[experimental] KCa4Si8O20F(H2O)8 (apophyllite, red light, along c): refractive index = 1.5
[experimental] ZnTe (near the band gap, on its long-wavelength side, 300 K): refractive index = 3.1
[experimental] SiO2 (amorphous, at 656.3 nm, 291 K): refractive index = 1.5
[experimental] Si (at 248 nm): refractive index = 1.7
[experimental] LiK2P3O9(H2O) (P21/c, at 589 nm, least principal value): refractive index = 1.5
[experimental] Ca(UO2)2(PO4)2(H2O)12 (at 589 nm, middle principal value): refractive index = 1.6
[experimental] K2Cu(SO4)2(H2O)6 (P21/c, at 589 nm, cyanochroite, least principal value): refractive index = 1.5
[experimental] SiO2 (at 589 nm, γ-tridymite (low, orthorhombic), least principal value): refractive index = 1.5
[experimental] SiO2 (at 527 nm, quartz, along c): refractive index = 1.6
[experimental] KAl3Si3O10(OH)2 (at 589 nm, muscovite, greatest principal value, 293 K): refractive index = 1.6
[experimental] Ge (at 2500 nm): refractive index = 4.1
[experimental] CdGeAs2 (at 10000 nm, along c): refractive index = 3.6
[experimental] AlAsO4(H2O)2 (Pbca, at 589 nm, mansfieldite, Oregon sample, biaxial negative, greatest principal value): refractive index = 1.7
[experimental] Pr2(SO4)3(H2O)8 (at 589 nm, middle principal value): refractive index = 1.5
[experimental] KH2PO4 (at 546.1 nm, along c): refractive index = 1.5
[experimental] HIO3 (at 1200 nm, α, axes in IRE convention, c = 5.5379 A, along c, 298 K): refractive index = 1.8
[experimental] CdTe (F-43m, zincblende, infrared): refractive index = 2.6
[experimental] AlAs (F-43m, at 560 nm, zinc-blende): refractive index = 3.2
[experimental] RbH2PO4 (at 1064.2 nm, in the basal plane, 298 K): refractive index = 1.5
[experimental] ZnAl2O4 (at 589 nm, gahnite): refractive index = 1.8
[experimental] Ca5(PO4)3F (P63/m, apatite, mean of principal indices): refractive index = 1.6
[experimental] Na3AlF6 (film): refractive index = 1.4
[experimental] CoSO4(H2O)7 (P21/c, at 589 nm, bieberite, synthetic, middle principal value): refractive index = 1.5
[experimental] ZnO (at 589 nm, zincite, greatest principal value): refractive index = 2